- KAl2(AlSi3O10)(OH)2 (muscovite, 298 K): longitudinal speed of sound (experimental) 5.81 km/s
- Sn: longitudinal speed of sound (experimental) 3.43 km/s
- CaWO4 (tetragonal, Hill average of single-crystal elastic constants, 293 K): longitudinal speed of sound (experimental) 4.616 km/s
- Mg1.6Fe0.4SiO4 (Pnma, polycrystal, olivine structure, bulk density 3.365 g/cm3): longitudinal speed of sound (experimental) 8.02 km/s
- CaAl2Si2O8 (polycrystal, plagioclase): longitudinal speed of sound (experimental) 7.29 km/s
- Pb0.05Sn0.95Te (Fm-3m, NaCl type, along [110], 298 K): longitudinal speed of sound (experimental) 3.32 km/s
- BeO (ceramic, 99.9% pure, 0.6% porosity): longitudinal speed of sound (experimental) 11.44 km/s
- ZnS (F-43m, zincblende, along [100]): longitudinal speed of sound (experimental) 5 km/s
- Pt60Ni15P25 (amorphous, 298 K): longitudinal speed of sound (experimental) 3.965 km/s
- Bi12GeO20 (along [111], 298 K): longitudinal speed of sound (experimental) 3.36 km/s
- CdSe (low temperature): longitudinal speed of sound (experimental) 3.57 km/s
- Fe (α, along [110], 293 K): longitudinal speed of sound (experimental) 6.24 km/s